Values from experiment

SiO2 (P42/mnm, stishovite, 298 K) was studied experimentally, and its density equals 4.28 g/cm³.
Cr2AlC (ceramic) was studied experimentally, and its density equals 5.21 g/cm³.
LiBaF3 was studied experimentally, and its density equals 5.2 g/cm³.
Mn3O3.901 (hausmannite (tetragonally distorted spinel), oxygen-deficient, 296 K) was studied experimentally, and its density equals 4.838 g/cm³.